Laboratory data

Mo (isothermal) by measurement -> bulk modulus 266 GPa
Ag0.9693Mg0.0307 (from (C11+2C12)/3) by measurement -> bulk modulus 99.8 GPa
Ag (Fm-3m, fcc, adiabatic, 293 K) by measurement -> bulk modulus 103.5 GPa
NaCl (Fm-3m, rock-salt, isothermal) by measurement -> bulk modulus 24.5 GPa
Al2O3 (isothermal, 1300 K) by measurement -> bulk modulus 220.8 GPa
SiC (ceramic) by measurement -> bulk modulus 213 GPa
Ge (from single-crystal elastic constants, 423 K) by measurement -> bulk modulus 74.2 GPa
N (cubic gauche (cg-N)) by measurement -> bulk modulus 300 GPa
Ge38Sb8I8 (clathrate, isothermal, Murnaghan fit) by measurement -> bulk modulus 64.7 GPa
Re (hexagonal) by measurement -> bulk modulus 370 GPa
SiO2 (P42/mnm, stishovite) by measurement -> bulk modulus 302 GPa
CaWO4 (tetragonal, Hill average of measured adiabatic single-crystal elastic constants, 293 K) by measurement -> bulk modulus 80.54 GPa
NaCl (adiabatic, 294 K) by measurement -> bulk modulus 25.35 GPa
Au (500 K) by measurement -> bulk modulus 155.7 GPa
B4C (ambient) by measurement -> bulk modulus 235 GPa
Sn by measurement -> bulk modulus 60 GPa
MgO (periclase, 298 K) by measurement -> bulk modulus 161.6 GPa
TiO2 (rutile, adiabatic) by measurement -> bulk modulus 215.5 GPa
BaF2 (Fm-3m, fluorite, adiabatic, 298 K) by measurement -> bulk modulus 58.12 GPa
RhAs3 (Im-3, skutterudite) by measurement -> bulk modulus 130 GPa
KCl (from single-crystal elastic constants, 298 K) by measurement -> bulk modulus 18.3 GPa
Mg3Al2Si3O12 (pyrope) by measurement -> bulk modulus 175 GPa
Cu (140 K) by measurement -> bulk modulus 140.5 GPa
Ag (polycrystal, annealed, commercial purity) by measurement -> bulk modulus 104 GPa
KCl0.923Br0.077 (Fm-3m, rock salt, adiabatic, from single-crystal elastic constants, 298 K) by measurement -> bulk modulus 18.1 GPa
NaF (villiaumite, isothermal) by measurement -> bulk modulus 46.7 GPa
TiO2 (P42/mnm, rutile, 298 K) by measurement -> bulk modulus 210 GPa
MnO (adiabatic, 300 K) by measurement -> bulk modulus 149 GPa
Pr (298 K) by measurement -> bulk modulus 28.7 GPa
CO (Pa-3, α, low-temperature limit) by measurement -> bulk modulus 2.52 GPa
AgCl (from single-crystal elastic constants, 260 K) by measurement -> bulk modulus 44.5 GPa
FeCr2O4 (chromite) by measurement -> bulk modulus 197 GPa